composition & method & standard entropy [J/(mol K)] \\
\hline
Cd (298 K) & experiment & 51.8 \\
Ta (Im-3m, bcc, 298 K) & experiment & 41.6 \\
NaSb (298 K) & experiment & 99.8 \\
MnO (cubic, 298 K) & experiment & 59.8 \\
Pb2Bi6Te11 (298 K) & experiment & 1041 \\
B (amorphous, 298.15 K) & experiment & 7 \\
PH4I (298 K) & experiment & 123 \\
Zn(OH)2 (epsilon) & experiment & 81.59 \\
Mn (β, 298 K) & experiment & 35 \\
ZrS2 (hexagonal, 298 K) & experiment & 78.2 \\
CrI2 (Cmcm, 298.15 K) & experiment & 169 \\
CdBr2 (298 K) & experiment & 137 \\
LaH2 (cubic, 298 K) & experiment & 51.7 \\
TiC (298 K) & experiment & 24.3 \\
Fe2TiO4 (ulvöspinel, 298.15 K) & experiment & 180.4 \\
As (R-3m, α-As, 298 K) & experiment & 35.689 \\